Laboratory data

InSb | lab-measured | piezoelectric coefficient d14 2.35 pC/N
SiO2 (quartz, average of three determinations, natural quartz, IRE 1945 sign convention) | lab-measured | piezoelectric coefficient d14 -0.784 pC/N
GaAs (F-43m, zincblende) | lab-measured | piezoelectric coefficient d14 -2.7 pC/N
ZnSO4(H2O)7 | lab-measured | piezoelectric coefficient d14 -1.9 pC/N
ZnS (F-43m, sphalerite) | lab-measured | piezoelectric coefficient d14 -3.24 pC/N
Li2SO4(H2O) | lab-measured | piezoelectric coefficient d14 4.67 pC/N
La3Ga5SiO14 (langasite) | lab-measured | piezoelectric coefficient d14 -5.36 pC/N
KH2PO4 (tetragonal, 298 K) | lab-measured | piezoelectric coefficient d14 1.3 pC/N
CdTe | lab-measured | piezoelectric coefficient d14 1.68 pC/N
HIO3 (α) | lab-measured | piezoelectric coefficient d14 -26 pC/N
SiO2 (quartz, 298 K) | lab-measured | piezoelectric coefficient d14 -0.667 pC/N
GaAs | lab-measured | piezoelectric coefficient d14 -2.69 pC/N